Values from experiment

Task: give the experimental result for Co0.39Ni0.61 (electrodeposited).
Answer: resistivity 10.8 μΩ cm

Q: What resistivity has been measured for Fe (80 K)?
A: 0.64 μΩ cm.

Q: What resistivity has been measured for Mg (soft, 293 K)?
A: 4.6 μΩ cm.

Q: What resistivity has been measured for Ni (99.95% pure including Co, 298 K)?
A: 6.85 μΩ cm.

Task: give the experimental result for K (residual resistivity subtracted, 80 K).
Answer: resistivity 1.389 μΩ cm

Q: What resistivity has been measured for Os (P63/mmc, hcp, 295 K)?
A: 9.09 μΩ cm.

Task: give the experimental result for Dy (P63/mmc, hcp, along c, 300 K).
Answer: resistivity 77.4 μΩ cm

Task: give the experimental result for Mg (P63/mmc, polycrystal, hcp, 293 K).
Answer: resistivity 4.45 μΩ cm

Q: What resistivity has been measured for Pt0.826Rh0.174 (273 K)?
A: 18.7 μΩ cm.

Q: What resistivity has been measured for Sr (100 K)?
A: 4.58 μΩ cm.

Task: give the experimental result for TaN (ε).
Answer: resistivity 128 μΩ cm

Task: give the experimental result for Cu2GeTe3 (conductivity, metallic compound, 298 K).
Answer: resistivity 256.4 μΩ cm

Q: What resistivity has been measured for Cu (Fm-3m, fcc)?
A: 1.75 μΩ cm.

Q: What resistivity has been measured for Al0.992Cu0.008 (polycrystal, solid solution, quenched from 500 C solution treatment, 293 K)?
A: 3.36 μΩ cm.

Q: What resistivity has been measured for Mg (293 K)?
A: 4.5 μΩ cm.

Q: What resistivity has been measured for Co (298 K)?
A: 7 μΩ cm.

Task: give the experimental result for Re (P63/mmc, hcp (A3)).
Answer: resistivity 17.3 μΩ cm

Q: What resistivity has been measured for Yb (fcc, 293 K)?
A: 30 μΩ cm.

Q: What resistivity has been measured for Ce (residual resistivity subtracted, 295 K)?
A: 81 μΩ cm.

Q: What resistivity has been measured for Fe0.984W0.016 (5 wt% W, approximate value)?
A: 17 μΩ cm.

Q: What resistivity has been measured for K (bcc, 293 K)?
A: 7.2 μΩ cm.

Q: What resistivity has been measured for Zr (approximate, 273 K)?
A: 41 μΩ cm.

Q: What resistivity has been measured for Cu (polycrystal, electrodeposited from cyanide bath, no addition agents)?
A: 1.79 μΩ cm.

Q: What resistivity has been measured for Mg (in the basal plane, 298 K)?
A: 4.55 μΩ cm.